Experimental results

By experiment, one obtains for Li (200 K) a linear thermal expansion coefficient of 39 10⁻⁶/K.